Reported measurements

| compound | transverse speed of sound [m/s], lab-measured |
|---|---|
| (Pb(In0.5Nb0.5)O3)0.27(Pb(Mg0.3333Nb0.6667)O3)0.40(PbTiO3)0.33 ([001]c-poled, c66E mode, along [100]) | 2750 |
| Na2CoGeO4 (orthorhombic, along [110]) | 2130 |
| Zn4Si2O7(OH)2(H2O) (hemimorphite, single observed shear mode, near b-c plane; along = direction cosines, along [0.017,0.259,0.966], 298 K) | 2540 |
| Zn4Si2O7(OH)2(H2O) (hemimorphite, single observed shear mode, near a-b plane; along = direction cosines, along [-0.68,-0.732,0.049], 298 K) | 2420 |
| Zn4Si2O7(OH)2(H2O) (hemimorphite, single observed shear mode, near a-c plane; along = direction cosines, along [-0.938,0.021,0.345], 298 K) | 3070 |
| BaTiO3 (ceramic, poled, thickness shear mode, constant field, typical value) | 2720 |
| Zn4Si2O7(OH)2(H2O) (hemimorphite, single observed shear mode, near a-c plane; along = direction cosines, along [-0.997,0.000,0.083], 298 K) | 3310 |
| SN (faster transverse mode, along [102]) | 2400 |
| SiO2 (amorphous, fused quartz, 293 K) | 3760 |
| SiO2 (quartz, AC-cut, thickness shear mode, along AC-cut plate normal) | 3300 |
| LiGaO2 (mm2, piezoelectrically stiffened, thickness-shear mode, along b) | 3690 |
| Gd10(SiO4)6O3 (P63/m, oxyapatite) | 3030 |
| BAs (F-43m, zincblende, along [100]) | 5340 |